Experimental results

According to lab measurements, Nb3Ge (Pm-3n, film, A15, resistive onset, 2500 A sputtered film, target Nb/Ge 3.0) has a superconducting temperature of 21.3 K.